Task: give the experimental result for Pb2NiReO6.
Answer: magnetic order ferrimagnetic

Task: give the experimental result for GdBa2Cu3O7 (oxygen content 7-x, x not stated; rare-earth moments).
Answer: magnetic order antiferromagnetic

Q: What magnetic order has been measured for CaFe2As2 (Fe sublattice, spin-density wave)?
A: antiferromagnetic.

Task: give the experimental result for MnAl (film, τ).
Answer: magnetic order ferromagnetic

Q: What magnetic order has been measured for FeCl2 (CdCl2 type)?
A: antiferromagnetic.

Task: give the experimental result for UPt3 (very small moment, coexists with superconductivity).
Answer: magnetic order antiferromagnetic

Task: give the experimental result for MnFeCrO4 (Fd-3m, spinel).
Answer: magnetic order ferrimagnetic

Q: What magnetic order has been measured for MnSeO4 (Pnma, orthorhombic, collinear)?
A: antiferromagnetic.